Laboratory data

## Tl (P63/mmc, hcp, self-diffusion, for Tl, in the basal plane)
Measured results
activation energy of diffusion: 95.5 kJ/mol

## Tl (beta, for Tl, 513 to 573 K)
Measured results
activation energy of diffusion: 80.2 kJ/mol

## Ti (polycrystal, α, for O, 573 to 1223 K)
Measured results
activation energy of diffusion: 201 kJ/mol

## Fe3O4 (magnetite, 4He, for He)
Measured results
activation energy of diffusion: 220 kJ/mol